Laboratory data

Q: What effective paramagnetic moment has been measured for GdFe0.4Si1.6 (P6/mmm, AlB2 type, for Gd)?
A: 9.06 μB.

Q: What effective paramagnetic moment has been measured for K2RuCl5(H2O) (for Ru)?
A: 2.04 μB.